Values from experiment

CuInSe2 (3.1e+14 carriers per cm³, n-type, approximate value) by measurement -> Seebeck coefficient -700 μV/K
Au3Cu (ordered, 298 K) by measurement -> Seebeck coefficient -1.6 μV/K